Measured properties

| formula | static permittivity, measured |
|---|---|
| Pb(Zr0.53Ti0.47)O3 (ceramic, poled, doped with 0.5 wt% Nb2O5, 6% porosity) | 1070 |
| LiCl (290 K) | 11.86 |
| CaAl0.5Ta0.5O3 (ceramic, microwave frequency) | 20 |
| CdS (in the basal plane, 300 K) | 8.7 |
| C (Fd-3m, diamond, low temperature) | 5.5 |
| KH2PO4 (tetragonal, point group -42m, clamped, in the basal plane) | 44 |
| CaBi4Ti4O15 (film, at 1 kHz, a/b-axis oriented, crystallized in oxygen, loss factor 0.08, 298 K) | 289 |
| ZnS (β (cubic), at 1 MHz) | 8.9 |